Values from experiment

[lab-measured] Ba2NaNb5O15 (orthorhombic, at 1.6 kHz, X axis, along a, 298 K): static permittivity = 238
[lab-measured] TiO2 (I41/amd, anatase, average over directions): static permittivity = 31
[lab-measured] HgS (cinnabar, clamped, along c): static permittivity = 25.5
[lab-measured] KMg3AlSi3O10(OH)2 (phlogopite, natural mineral, at 1 MHz): static permittivity = 6.1